Experimental results

When Nd2O3 (P-3m1, A-type, 298 K) is measured, the formation enthalpy is -1810 kJ/mol.

Researchers measured KHg and found that its formation enthalpy is -54 kJ/mol.

Researchers measured SnS (orthorhombic) and found that its formation enthalpy is -101 kJ/mol.

When Ni3S2 (298 K) is measured, the formation enthalpy is -216 kJ/mol.

Researchers measured MnSe2 (298 K) and found that its formation enthalpy is -180 kJ/mol.

Researchers measured PbS (cubic) and found that its formation enthalpy is -100 kJ/mol.

Researchers measured Ca4Si3O10(H2O)1.5 (foshagite, 298 K) and found that its formation enthalpy is -6030 kJ/mol.

Researchers measured Ga2Se3 (298 K) and found that its formation enthalpy is -406 kJ/mol.